composition, source, unit cell
AlO(OH) (diaspore), lab-measured, "a = 4.4 Å, b = 9.42 Å, c = 2.85 Å"
K3SbS3(Sb2O3)3 (P63), lab-measured, "a = 14.26 Å, c = 5.62 Å"